CdGeAs₂ possesses a band gap of 0.53 eV.

B₁₂As₂ exhibits a band gap of 3.47 eV.

It takes about 1.5 eV to lift an electron across the band gap of LaZnAsO.

GaAs's band gap is approximately 1.42 eV.